Laboratory data

formula & method & band gap [eV] \\
\hline
Al2S3 (wurtzite type) & experiment & 4.1 \\